Q: What monoclinic angle β has been measured for Zn3V2TeO10 (monoclinic)?
A: 98.653 °.

Q: What monoclinic angle β has been measured for ZnSO3(H2O)2 (monoclinic)?
A: 98.93 °.

Task: give the experimental result for Pu (β, above 125 C, I2/m setting).
Answer: monoclinic angle β 92.13 °

Task: give the experimental result for Co(NO)2(S3N).
Answer: monoclinic angle β 103.47 °

Task: give the experimental result for Mg2(OH)B2O4(OH) (szaibelyite).
Answer: monoclinic angle β 95.88 °

Q: What monoclinic angle β has been measured for Sb5O7I (8MC1 (kappa))?
A: 120.1 °.

Task: give the experimental result for AlVO4(H2O)3 (steigerite).
Answer: monoclinic angle β 110.16 °

Task: give the experimental result for Ca6Si6O17(OH)2 (xonotlite).
Answer: monoclinic angle β 90.2 °

Task: give the experimental result for HfO2 (monoclinic).
Answer: monoclinic angle β 99.216 °

Task: give the experimental result for VCl2(H2O)4.
Answer: monoclinic angle β 110.81 °

Q: What monoclinic angle β has been measured for Li2In2SiS6 (monoclinic)?
A: 110.06 °.

Q: What monoclinic angle β has been measured for ScOF (monoclinic)?
A: 99.7 °.

Q: What monoclinic angle β has been measured for Na2Y2TeB2O10?
A: 104.26 °.

Q: What monoclinic angle β has been measured for K2(UO2)2(VO4)2(H2O)3 (carnotite)?
A: 103.7 °.

Task: give the experimental result for Ti3O5 (gamma, V3O5 type).
Answer: monoclinic angle β 112 °

Task: give the experimental result for As2S3 (orpiment).
Answer: monoclinic angle β 90.45 °